YSi2 is a metallic conductor, and has no band gap. Y5Ge3 has no band gap: it is a metal. Another example is YN, with a band gap of approximately 1.5 eV. BiYWO6 is known to have a band gap of 2.71 eV.